Experimental results

## Ce (Fm-3m, α, A1 (fcc))
Experimental results
unit cell: a = 4.832 Å

## ErFe4Ge2 (P42/mnm, ZrFe4Si2 type)
Experimental results
unit cell: a = 7.229 Å, c = 3.842 Å